Reported measurements

KI (at 108000 nm) | experimental | reflectance 35.5 %
Co (at 9000 nm, polished, near-normal incidence) | experimental | reflectance 96.4 %
Ag (at 600 nm, polished native silver, in air) | experimental | reflectance 90 %
In (I4/mmm, at 5000 nm, body-centered tetragonal) | experimental | reflectance 96.6 %
CoAsS (cobaltite, polished ore mineral, visible light, rounded) | experimental | reflectance 56 %
FeS2 (Pa-3, at 540 nm, pyrite, reference sample) | experimental | reflectance 53.4 %
Ag (at 540 nm) | experimental | reflectance 93 %
Cu3AsS4 (I-42m, at 600 nm, luzonite, mean over grains, unpolarised, natural mineral) | experimental | reflectance 27.9 %
Cu (film, at 500 nm, evaporated) | experimental | reflectance 60 %
Ag3SbS3 (pyrargyrite, orange light) | experimental | reflectance 27 %
FeS (at 590 nm, mean reflectance) | experimental | reflectance 37 %
Co (at 1240 nm, along c) | experimental | reflectance 72.2 %